Laboratory data

Measurements on V (atomisation enthalpy at 298 K, from standard state, 298 K) yield a cohesive energy of 515 kJ/mol.
By experiment, one obtains for Ag (heat of atomization at 298 K, 298 K) a cohesive energy of 285 kJ/mol.
Measurements on W (standard enthalpy of atomization at 25 C, most stable form, 298 K) yield a cohesive energy of 843 kJ/mol.
By experiment, one obtains for Tc (atomization enthalpy at 298 K, not 0 K, 298 K) a cohesive energy of 678 kJ/mol.
Measurements on Bi (standard enthalpy of atomisation, 298 K) yield a cohesive energy of 207 kJ/mol.
By experiment, one obtains for W (heat of sublimation) a cohesive energy of 807 kJ/mol.
By experiment, one obtains for Pd (enthalpy of atomisation at 298 K, 298 K) a cohesive energy of 381 kJ/mol.
Measurements on U (heat of atomization at 298 K, 298 K) yield a cohesive energy of 525 kJ/mol.
By experiment, one obtains for Ar (solid, 0 K) a cohesive energy of 7.7 kJ/mol.
By experiment, one obtains for Ga (heat of sublimation at 25 C, 298 K) a cohesive energy of 285 kJ/mol.
By experiment, one obtains for As (enthalpy of atomisation at 298 K, 298 K) a cohesive energy of 302 kJ/mol.
Measurements on K (Im-3m, A2) yield a cohesive energy of 90 kJ/mol.
Measurements on Au (heat of sublimation) yield a cohesive energy of 385 kJ/mol.
By experiment, one obtains for K (atomisation enthalpy) a cohesive energy of 89 kJ/mol.
Measurements on Y (hexagonal, standard enthalpy of atomization at 298 K, 298 K) yield a cohesive energy of 425 kJ/mol.
Measurements on Se (standard enthalpy of atomisation, from standard state) yield a cohesive energy of 227 kJ/mol.